Experimental results

## Ti3SiC2 (P63/mmc)
Experimental results
Poisson's ratio: 0.2

## Cu0.546Ni0.193Zn0.261 (polycrystal, 298 K)
Experimental results
Poisson's ratio: 0.33

## CaHPO4(H2O)2
Experimental results
Poisson's ratio: 0.31

## SiC (ceramic, sintered, bulk density 3140 kg/m3)
Experimental results
Poisson's ratio: 0.15